composition, source, refractive index
"Al2O3 (sapphire, far infrared, 167 to 500 um, in the basal plane)", measured, 3.14
"ZnS (F-43m, zincblende)", measured, 2.37
"H4Ca2AsO4BO4 (at 589 nm, along c)", measured, 1.663
"CaBe2(PO4)2 (P21/c, at 589 nm, hurlbutite, middle principal value)", measured, 1.601
"Sn3O(OH)2Cl2 (at 589 nm, abhurite, approximate, negligible birefringence)", measured, 2.06
"NiTh(NO3)6(H2O)8 (at 589 nm, greatest principal value)", measured, 1.548
"Ca12Mg4Al(SiO4)4(BO3)3(CO3)5(H2O) (at 589 nm, harkerite)", measured, 1.653
"SrS (at 589 nm, cubic)", measured, 2.107
"(NH4)2Mg(CrO4)2(H2O)6 (at 589 nm, monoclinic, least principal value)", measured, 1.6363
"Cd3(SO4)3(H2O)8 (C2/c, at 589 nm, H4_20)", measured, 1.565
CsI (at 10000 nm), measured, 1.73
"HgS (at 589 nm, red, hexagonal, lower of two listed values)", measured, 2.85